- Al2O3 (above 1600 C, for O): activation energy of diffusion (experimental) 152 kcal/mol
- C (graphite, for C): activation energy of diffusion (experimental) 163 kcal/mol
- Th (approximate, chemical diffusion, about 7.2 at.% C, for C, 1273 to 1473 K): activation energy of diffusion (experimental) 38 kcal/mol
- Ca0.15Zr0.85O1.85 (Ca-stabilized, 15 mol% CaO, for O, 973 to 1373 K): activation energy of diffusion (experimental) 28 kcal/mol
- Ni0.473Al0.527 (δ, for Co, 1323 to 1623 K): activation energy of diffusion (experimental) 57 kcal/mol
- Fe (Fm-3m, polycrystal, γ, for P, 1553 to 1623 K): activation energy of diffusion (experimental) 70 kcal/mol
- Al2O3 (polycrystal, for Pu, 1473 to 1723 K): activation energy of diffusion (experimental) 142 kcal/mol
- Cu0.52Zn0.48 (for Zn, 772 to 991 K): activation energy of diffusion (experimental) 19 kcal/mol
- Cu0.9Ni0.1 (for Zn, 1073 to 1173 K): activation energy of diffusion (experimental) 44 kcal/mol
- Ag0.9825Cu0.0175 (polycrystal, for Ag, 973 to 1163 K): activation energy of diffusion (experimental) 45 kcal/mol
- UO2 (for O): activation energy of diffusion (experimental) 36 kcal/mol
- Fe0.9016Mn0.0984 (polycrystal, fcc, for Ni): activation energy of diffusion (experimental) 64 kcal/mol
- Fe0.5Cr0.5 (for Fe, 1273 to 1473 K): activation energy of diffusion (experimental) 69 kcal/mol
- TiO2 (P42/mnm, rutile, for Li, along c): activation energy of diffusion (experimental) 7.6 kcal/mol
- Nb (polycrystal, for U, 1773 to 2273 K): activation energy of diffusion (experimental) 77 kcal/mol
- Au (Fm-3m, fcc, for Au, 1123 to 1323 K): activation energy of diffusion (experimental) 42 kcal/mol